{"formula": "Ag3AsO4 (P-43n, 298 K)", "source": "lab-measured", "standard entropy [J/(mol K)]": 275.8}